Measured properties

As measured, CoCO3 (R-3c, calcite, for Co) is found to have an effective paramagnetic moment of 4.3 μB. Sc3In (for Sc) was studied experimentally, and its effective paramagnetic moment equals 0.66 μB. EuBr2 (n_eff from susceptibility at 300 K, for Eu, 300 K) was studied experimentally, and its effective paramagnetic moment equals 7.9 μB. BaMn0.33Ti0.67O2.84 (P63/mmc, 6H, for Mn, 253 to 323 K) was studied experimentally, and its effective paramagnetic moment equals 4.5 μB. TmNi2B2C (for Tm, in the basal plane, 200 to 300 K) was studied experimentally, and its effective paramagnetic moment equals 7.6 μB. MgMnGaO4 (spinel, for Mn) was studied experimentally, and its effective paramagnetic moment equals 4.9 μB. Au0.95Co0.05 (for Co) was studied experimentally, and its effective paramagnetic moment equals 4.1 μB. K2MnCl6 (for Mn) was studied experimentally, and its effective paramagnetic moment equals 3.9 μB. As measured, UCu3Cr2Al7 (polycrystal, modified Curie-Weiss fit, for U) is found to have an effective paramagnetic moment of 2.2 μB. ErCu2Si2 (I4/mmm, ThCr2Si2 type, for Er, 150 to 300 K) was studied experimentally, and its effective paramagnetic moment equals 9.5 μB. As measured, CrBr3 (for Cr) is found to have an effective paramagnetic moment of 3.9 μB. Gd (for Gd) was studied experimentally, and its effective paramagnetic moment equals 7.9 μB.